Measured properties

[measured] Mn (atomization enthalpy at 25 C, 298 K): cohesive energy = 283 kJ/mol